Measured properties

formula	monoclinic angle β (experimental) [°]
Ta2PdSe6	113.68
Na3FeF6 (cryolite type)	90.4
Gd2(SO4)3(H2O)8 (monoclinic)	102.16
Ca2MgOsO6 (rock-salt-ordered double perovskite)	90.05
MgH(PO4)(H2O)7 (phosphorroesslerite)	95
P4S9	104.9
NiCl2(H2O)2 (monoclinic, 298 K)	92.246
Tl5Sb5As8S22 (rebulite)	104.9